Experimental results

| compound | heat capacity [J/(mol K)], measured |
|---|---|
| Co (mean over range, 273 to 373 K) | 25.2 |
| CeO2 (291 K) | 66 |
| MgCO3 (R-3c, magnesite, 291 K) | 75 |
| Au (pure, 293 K) | 25.2 |
| Re (298.15 K) | 25.4 |
| B(OH)3 (triclinic, 298 K) | 81.34 |
| Tl (α, 298 K) | 26.32 |
| Bi (cast, pure, 291 K) | 25.5 |
| Sn (Fd-3m, α, diamond structure, 300 K) | 25.3 |
| LiBH4 (298 K) | 82.6 |
| CsI (298 K) | 51.9 |
| Cu5FeS4 (bornite, 298.15 K) | 238.5 |
| Ni (commercial purity, 99.4% Ni, wrought, 298 K) | 26.8 |
| MnO (300 K) | 44.8 |
| S (monoclinic, 293 K) | 23.4 |
| Y2O3 (298.26 K) | 102.4 |
| Mn (mean over 0-100 C, 273 to 373 K) | 27.8 |
| NaCl | 50.84 |
| Na2SO4 (298 K) | 131.63 |
| Cs (Im-3m, bcc, 293.15 K) | 31.401 |
| Ge (298.15 K) | 23.47 |
| P (white, 298 K) | 23.1 |
| C (P63/mmc, graphite, 298 K) | 8.53 |
| Mn2SiO4 (298 K) | 129.9 |
| Os (mean over 0 to 100 °C, 273 to 373 K) | 24.7 |
| CaWO4 (I41/a, scheelite, 292 to 323 K) | 116 |
| Au (room temperature or 0-100 C mean) | 25.7 |
| TaC0.84 (ordered state, 298.16 K) | 35.42 |
| Eu (298 K) | 27.66 |
| Lu (298.15 K) | 26.86 |
| FeWO4 (298 K) | 114.37 |
| Ag | 25.11 |